Measured properties

Experiments find that Ag2CdSnS4 (orthorhombic, low-temperature modification, indexed in Pmn21, one of two possible cells) has a unit cell of a = 8.182 Å, b = 7.015 Å, c = 6.666 Å.
Experiment gives Al5Ru (decagonal quasicrystal, rounded period along tenfold axis, along c) a unit cell of c = 16 Å.
Experiments find that Cd2(NH4)2(SO4)3 (langbeinite, 298 K) has a unit cell of a = 10.35 Å.
Experiments find that ZnTm2S4 (olivine type, along b) has a unit cell of b = 7.747 Å.
Experiments find that RbAg4I5 (cubic) has a unit cell of a = 11.2 Å.
Experiment gives Al57Ti22V21 (P4/mmm, polycrystal, L1_0) a unit cell of a = 3.913 Å, c = 4.051 Å.
Experiments find that Np (Im-3m, γ, high-temperature phase) has a unit cell of a = 3.52 Å.
Experiment gives Ca(Fe0.5Mo0.5)O3 (orthorhombic) a unit cell of a = 5.53 Å, b = 7.73 Å, c = 5.42 Å.
Experiments find that Ni0.6Zn0.4Al2O4 (Fd-3m, spinel, quenched from 1473 K) has a unit cell of a = 8.068 Å.
Experiment gives GaAl11O17 (beta alumina, ideal formula; beta alumina normally has excess cation) a unit cell of a = 5.6 Å, c = 22.72 Å.
Experiment gives ReSi2 (I4/mmm, C11, CaC2 type) a unit cell of a = 3.12 Å, c = 7.65 Å.
Experiment gives Yb5In2Sb6 (orthorhombic) a unit cell of b = 23.001 Å.
Experiment gives Si (δ, hP4, metastable, decompressed from β-Si) a unit cell of a = 3.8 Å, c = 6.28 Å.
Experiments find that FeNb3S6 (P6322, powder, ordered 2s-NbS2 superstructure) has a unit cell of a = 5.766 Å, c = 12.212 Å.
Experiment gives Ce3I(SiS4)2 (monoclinic) a unit cell of b = 7.85 Å.
Experiments find that In2Ga2ZnO7 (P63/mmc, (2,1)-type) has a unit cell of a = 3.308 Å, c = 29.48 Å.